Measured properties

Researchers measured Ga (along c, 213 K) and found that its resistivity is 5.65 μΩ cm.

When Ir (300 K) is measured, the resistivity is 5.32 μΩ cm.

When Cu (overhead line conductor wire) is measured, the resistivity is 1.79 μΩ cm.

When Nd (hcp, 298 K) is measured, the resistivity is 64 μΩ cm.

Researchers measured YBa2Cu3O7 (film, c-axis epitaxial film on MgO, in the basal plane, 100 K) and found that its resistivity is 76 μΩ cm.

Researchers measured W and found that its resistivity is 5.56 μΩ cm.

When Cu (at 0.90 of melting temperature) is measured, the resistivity is 8.1 μΩ cm.

Researchers measured Ta (Im-3m, film, α (bcc), approximate, typical of thin films) and found that its resistivity is 20 μΩ cm.

When Mo2C is measured, the resistivity is 97 μΩ cm.

Researchers measured Au0.9816Pd0.0184 (350 K) and found that its resistivity is 3.32 μΩ cm.

When Nb (polycrystal, bcc, reactor grade, unalloyed) is measured, the resistivity is 12.5 μΩ cm.

Researchers measured Pt (99.9% pure, annealed, residual resistivity ratio 34, 1100 K) and found that its resistivity is 38.89 μΩ cm.